Ag2MnSnS4 (orthorhombic) by measurement -> unit cell c = 6.653 Å